{"formula": "CaSiO3 (wollastonite)", "source": "experimental", "density [g/cm³]": 2.9}
{"formula": "TiO2 (rutile, 293 K)", "source": "experimental", "density [g/cm³]": 4.2}
{"formula": "GeO2 (amorphous, 298 K)", "source": "experimental", "density [g/cm³]": 3.6}
{"formula": "Ag2HgI4", "source": "experimental", "density [g/cm³]": 6}